[measured] AlSb (low temperature): band gap = 1.7 eV
[measured] KCl (at zone centre, hydrogenic extrapolation of exciton lines, exciton series limit, 78 K): band gap = 8.69 eV
[measured] In2Se3 (298 K): band gap = 1.25 eV
[measured] GaAs (direct): band gap = 1.52 eV
[measured] TiO2: band gap = 3.2 eV
[measured] CuInSe2 (chalcopyrite): band gap = 1.02 eV
[measured] InAs (F-43m, zincblende, 300 K): band gap = 0.33 eV
[measured] CdTe (film, polycrystalline film, evaporated on glass at 90 C, 200 K): band gap = 1.5 eV
[measured] Bi2O3 (α, monoclinic): band gap = 2.9 eV
[measured] Lu2S3 (R-3c, corundum): band gap = 3.18 eV
[measured] SiC (P63mc, 2H, averaged over slight anisotropy, 300 K): band gap = 3.3 eV
[measured] Al0.48In0.52As: band gap = 1.4 eV
[measured] GaP0.55As0.45 (polycrystal, indirect, photovoltaic and luminescence): band gap = 1.92 eV
[measured] Te (trigonal, 298 K): band gap = 0.3 eV
[measured] MnSe: band gap = 2.65 eV
[measured] Al0.3Ga0.7As (300 K): band gap = 1.84 eV
[measured] P (monolayer, phosphorene (black phosphorus), quasiparticle gap of monolayer, PL excitation spectroscopy, 298 K): band gap = 2.2 eV
[measured] In2S3 (β): band gap = 2.0 eV
[measured] KGaSnS4 (cubic): band gap = 2.1 eV
[measured] CdTe (0 K): band gap = 1.61 eV
[measured] PbS (Fm-3m, halite): band gap = 0.4 eV
[measured] GaP (indirect): band gap = 2.22 eV
[measured] LiI: band gap = 6.0 eV
[measured] AlAs (indirect, approximate): band gap = 2.2 eV
[measured] Pb4Gd2Te7: band gap = 0.58 eV
[measured] GaSb (direct, magnetoabsorption): band gap = 0.81 eV
[measured] Zn0.83Mg0.17O (film, sputtered film): band gap = 3.6 eV
[measured] CrOCl (Pmmn): band gap = 2.8 eV
[measured] CeFe4P12 (filled skutterudite, NMR): band gap = 0.1 eV
[measured] AlAs (indirect, approximate): band gap = 2.1 eV
[measured] Tl2Ga2GeSe6 (tetragonal): band gap = 2.05 eV
[measured] PbSe (from conductivity slope or optical absorption edge, not stated which, 298 K): band gap = 0.27 eV